Experimental results

Sb2Se3 (along c) was studied experimentally, and its hole mobility equals 42 cm²/(V s). As measured, GaAs (film, 1e+20 carriers per cm³, p-type, carbon-doped, Hall, 77 K) is found to have a hole mobility of 86 cm²/(V s).